Experimental results

According to lab measurements, Al70Pd20Mn10 (1/1 cubic approximant, nominal sample composition, annealed at 800 C) has a unit cell of a = 12.4 Å.

According to lab measurements, Mg2Tm (P63/mmc, MgZn2 type) has a unit cell of a = 5.97 Å.

According to lab measurements, NiSe1.10 (P63/mmc, powder, NiAs type, 293 K) has a unit cell of a = 3.64 Å, c = 5.33 Å.

According to lab measurements, Cu4SnS6 (trigonal) has a unit cell of a = 3.74 Å, c = 32.94 Å.

In the laboratory, InSb shows a unit cell of a = 6.45 Å.

According to lab measurements, Na0.5Bi0.5TiO3 (R3c, rhombohedral perovskite, hexagonal axes, 298 K) has a unit cell of a = 5.49 Å, c = 13.5 Å.

According to lab measurements, K2CaNi(NO2)6 (J2_1 or related) has a unit cell of a = 10.34 Å.

In the laboratory, Fe3(SO4)2(OH)5(H2O)2 (R-3m, alunite type) shows a unit cell of c = 16.93 Å.

According to lab measurements, CuTaO3 (R3c, LiNbO3 type) has a unit cell of a = 5.24 Å, c = 13.86 Å.

According to lab measurements, CuY3SiS7 (hexagonal) has a unit cell of a = 9.85 Å.

In the laboratory, Li3Cd (fcc, disordered) shows a unit cell of a = 4.26 Å.

According to lab measurements, CuPtAsS2 (daomanite) has a unit cell of a = 5.93 Å, b = 16.23 Å, c = 3.67 Å.

In the laboratory, InSb shows a unit cell of a = 6.47 Å.

According to lab measurements, FeS (hexagonal) has a unit cell of a = 3.46 Å.

In the laboratory, Li3AlP2 (orthorhombic CaF2 superstructure) shows a unit cell of a = 11.47 Å, b = 11.61 Å, c = 11.73 Å.

According to lab measurements, Ti (Im-3m, β, bcc (A2), 1173 K) has a unit cell of a = 3.3 Å.

In the laboratory, TcF5 (VF5 type) shows a unit cell of a = 5.76 Å, b = 17.01 Å, c = 7.75 Å.

In the laboratory, Sm2Ru3Ge5 (U2Co3Si5 type) shows a unit cell of a = 9.87 Å, b = 12.44 Å, c = 5.79 Å.

According to lab measurements, Cu2Pb5(SO4)3(CO3)(OH)6 (caledonite) has a unit cell of c = 6.56 Å.

According to lab measurements, SiC (P63mc, 4H, 300 K) has a unit cell of a = 3.09 Å, c = 10.08 Å.

In the laboratory, Cu3SbS3 (intermediate skinnerite (β)) shows a unit cell of a = 7.81 Å, b = 10.24 Å, c = 13.27 Å.

In the laboratory, Ba2NaNb5O15 (orthorhombic tungsten bronze, a and b axes swapped relative to other setting) shows a unit cell of a = 17.63 Å, b = 17.59 Å.

In the laboratory, BaSO4 (barite) shows a unit cell of a = 8.88 Å, b = 5.45 Å, c = 7.15 Å.

In the laboratory, Fe(NH3)6(ClO4)2 (Fm-3m, K2PtCl6 type (J1_1)) shows a unit cell of a = 11.54 Å.

According to lab measurements, La0.6Ca0.3MnO3 (orthorhombic perovskite, 298 K) has a unit cell of a = 5.45 Å, b = 5.47 Å, c = 7.69 Å.

In the laboratory, Li9.356Mn6.176Ni16.068O32 (Fm-3m, powder, ordered rocksalt, quenched from oxygen anneal) shows a unit cell of a = 8.28 Å.

In the laboratory, Li0.5SnVSe3 (lithium-intercalated layered compound) shows a unit cell of c = 24.42 Å.

According to lab measurements, Zn(H2O)6TiF6 (J6_1 type) has a unit cell of a = 9.57 Å, c = 9.9 Å.

In the laboratory, B40C4Al (rhombohedral, hexagonal axes) shows a unit cell of a = 5.64 Å, c = 12.37 Å.

According to lab measurements, NdOBr (P4/nmm, PbFCl type) has a unit cell of a = 4.01 Å, c = 7.6 Å.

According to lab measurements, Mg(AsO3OH)(H2O)7 (rösslerite) has a unit cell of a = 6.69 Å, b = 25.74 Å, c = 11.54 Å.

In the laboratory, CsB5O8 (γ, 298 K) shows a unit cell of a = 8.7 Å, b = 8.43 Å, c = 21.41 Å.